compound & method & refractive index \\
\hline
LiNbO3 (at 310 nm, in the basal plane) & experiment & 2.76 \\
NH4H2PO4 (at 546.1 nm, approximate value, in the basal plane, 298 K) & experiment & 1.52 \\
Fe5(SO4)6(OH)2(H2O)20 (at 589 nm, copiapite, least principal value) & experiment & 1.531 \\
Y2O3 (film, at 330 nm) & experiment & 1.89 \\
Mg2(PO4)(OH) (at 589 nm, holtedahlite, in the basal plane) & experiment & 1.599 \\
Al2O3 (R-3c, at 694 nm, along c, 300 K) & experiment & 1.755 \\
ZrO(NO3)2(H2O)2 (at 589 nm, least principal value) & experiment & 1.55 \\
K2Si4O9 (amorphous, at 589 nm) & experiment & 1.495 \\
K2MnF5 (at 656 nm, greatest principal value) & experiment & 1.446 \\
CsClO4 (at 589 nm) & experiment & 1.479 \\
CaF2 (near infrared transmission peak) & experiment & 1.41 \\
Al2O3 (film, ion-beam sputtered) & experiment & 1.65 \\